Values from experiment

Measurements on Fe2O3 (α, 298 K) yield a magnetic anisotropy constant of -0.007 MJ/m³.
By experiment, one obtains for Co (hexagonal, K1' of sin^2 theta term, uniaxial, 298 K) a magnetic anisotropy constant of 0.41 MJ/m³.
By experiment, one obtains for Fe2P (hexagonal, 4.2 K) a magnetic anisotropy constant of 2.3 MJ/m³.
By experiment, one obtains for BaAl0.2Fe11.8O19 (P63/mmc, M structure (magnetoplumbite), K1, 298 K) a magnetic anisotropy constant of 0.33 MJ/m³.
Measurements on Co0.25Mn0.75Fe2O4 (291 K) yield a magnetic anisotropy constant of 0.0116 MJ/m³.
Measurements on Ni50.7Mn26.1Ga23.1 (10M martensite) yield a magnetic anisotropy constant of 0.194 MJ/m³.
By experiment, one obtains for (MnO)20(MgO)37(Fe2O3)43 (300 K) a magnetic anisotropy constant of -0.00087 MJ/m³.
By experiment, one obtains for Co0.8Fe2.2O4 (K1, 77 K) a magnetic anisotropy constant of 0.44 MJ/m³.
By experiment, one obtains for Tb (uniaxial, 4.2 K) a magnetic anisotropy constant of -56.5 MJ/m³.
Measurements on Lu1.8Sm1.2Fe5O12 (Ia-3d, film, garnet, uniaxial Ku of LPE epitaxial film, cubic anisotropy neglected) yield a magnetic anisotropy constant of 0.0304 MJ/m³.
By experiment, one obtains for NdFe10.5V1.5N (I4/mmm, ThMn12 type, 298 K) a magnetic anisotropy constant of 5.5 MJ/m³.
By experiment, one obtains for Fe0.10Co0.40Ni0.50 (Fm-3m, fcc, K1; alloy percentages not stated as at.% or wt.%, 295 K) a magnetic anisotropy constant of -0.00721 MJ/m³.
Measurements on Ni49.8Mn28.5Ga21.7 (5M martensite, uniaxial Ku) yield a magnetic anisotropy constant of 0.15 MJ/m³.
Measurements on Co (hexagonal, extrapolated to 0 K, approximate, 0 K) yield a magnetic anisotropy constant of 0.8 MJ/m³.
By experiment, one obtains for NiFe2O4 (K1, approximate) a magnetic anisotropy constant of -0.0069 MJ/m³.
Measurements on Tb22Fe66Co12 (amorphous, film, uniaxial anisotropy constant Ku) yield a magnetic anisotropy constant of 0.1 MJ/m³.
Measurements on LuCo4B (K1, 4.2 K) yield a magnetic anisotropy constant of -0.396 MJ/m³.
By experiment, one obtains for Co0.8Ni0.2 (P63/mmc, hcp, K1 (Ku1), minor fcc phase present) a magnetic anisotropy constant of 0.17 MJ/m³.
Measurements on MgFe2O4 (spinel, partly inverted, 10% of Mg on A sites, 293 K) yield a magnetic anisotropy constant of -0.0025 MJ/m³.
By experiment, one obtains for Fe3O4 (cubic, 298 K) a magnetic anisotropy constant of -0.0118 MJ/m³.
By experiment, one obtains for Co1.1Fe1.9O4 (spinel, K1, 293 K) a magnetic anisotropy constant of 0.18 MJ/m³.
Measurements on Co0.65Ni0.35 (293 K) yield a magnetic anisotropy constant of -0.0258 MJ/m³.
Measurements on Y2Co14B (effective K1, 4.2 K) yield a magnetic anisotropy constant of -1.3 MJ/m³.
Measurements on BaZnFe17O27 (P63/mmc, polycrystal, W, K1, crystal-oriented sample, 293 K) yield a magnetic anisotropy constant of 0.24 MJ/m³.